Measured properties

formula, source, density [g/cm³]
"PrFeO3 (Pnma, orthorhombic)", lab-measured, 6.79
"InSmS3 (Pbam, orthorhombic)", lab-measured, 5.04
"Se (crystallized form; specific gravity, water at 0 C = 1)", lab-measured, 4.8
"CaB6O10(H2O)4 (P21/c, nobleite)", lab-measured, 2.09
FeAl (ordered body centered cubic), lab-measured, 5.56
"Th (Fm-3m, fcc, 293 K)", lab-measured, 11.5
Cu(BrO3)2(H2O)6, lab-measured, 2.58
NbCl5 (monoclinic), lab-measured, 2.75
"Al (99.5% purity, dense, 293 K)", lab-measured, 2.7
Na4Ti2Si8O22(H2O)5 (penkvilksite), lab-measured, 2.63
"Ta3B4 (Immm, Nb3B4 type)", lab-measured, 13.6
SnSe (273 K), lab-measured, 6.17
"SnO2 (P42/mnm, cassiterite, approximate, natural mineral)", lab-measured, 7.03
Ga (orthorhombic), lab-measured, 5.91
La2Ge2Se7, lab-measured, 5.63
VO(OH)2 (duttonite), lab-measured, 3
Nd2(SO4)3(H2O)8 (306.05 K), lab-measured, 2.851
"NiAs2 (Pnnm, rammelsbergite, specific gravity)", lab-measured, 7.1
"HgCl (I4/mmm, calomel, calculated from X-ray cell)", lab-measured, 7.23
"RbAl0.68Fe0.32BP2O8(OH) (monoclinic, calculated from X-ray cell, 100 K)", lab-measured, 3.062
Pr2O2S (hexagonal), lab-measured, 6.16
Hg(CN)2, lab-measured, 4.02
"Zn4Si2O7(OH)2(H2O) (hemimorphite, printed as specific gravity)", lab-measured, 3.45
"C (Fd-3m, film, diamond, polycrystalline, 1.9 um thick on silicon)", lab-measured, 3.45